Laboratory data

## Er3Ga5O12 (Ia-3d, garnet)
Experimental results
Néel temperature: 0.79 K

## Na3Ni2SbO6 (C2/m, polycrystal, approximate, susceptibility maximum at 0.1 T)
Experimental results
Néel temperature: 17 K

## Mg0.075Mn0.925TiO3
Experimental results
Néel temperature: 54 K

## CsNiCl3 (P63/mmc)
Experimental results
Néel temperature: 4.5 K